Cu4O3 (film, paramelaconite, approximate, sputtered film, direct allowed transition assumed, Tauc plot, 298 K) | experimental | optical gap 1.8 eV
GaAs1.71 (amorphous, film, molecular beam deposited, As/Ga = 1.71, optical absorption, 298 K) | experimental | optical gap 0.8 eV
WO3 (film, indirect, crystalline spin-coated film annealed at 500 C, transmittance) | experimental | optical gap 3.4 eV
WSe2 (monolayer) | experimental | optical gap 1.8 eV